By experiment, one obtains for MgAl2O4 (Fd-3m, ceramic, spinel) a thermal conductivity of 7.62 W/(m K).

Measurements on SiC (ceramic, hot-pressed with 5 wt% YF3 + 3 wt% MgO, 98.93% dense) yield a thermal conductivity of 154.29 W/(m K).